composition & method & unit cell \\
\hline
Cu2Ge0.75Sn0.25Se3 (tetragonal) & experiment & a = 5.61 Å, c = 5.55 Å \\
Cd19Pr3 (Im-3, 1/1 approximant, Tsai-type) & experiment & a = 15.96 Å \\
MgWO4 (I4132) & experiment & a = 12.86 Å \\
LaFeO3 (orthorhombic) & experiment & c = 5.53 Å \\
Na6Si2Se8 (monoclinic) & experiment & a = 7.27 Å, b = 17.01 Å, c = 13.78 Å \\
V5Si3 (P63/mcm, D8_8) & experiment & a = 7.13 Å, c = 4.84 Å \\
Cu27.3V1.9Sn6S31.4 (cubic, hot pressed at 750 C) & experiment & a = 10.83 Å \\
Ca2ZnSi2O7 (hardystonite, melilite type) & experiment & a = 7.87 Å, c = 5.01 Å \\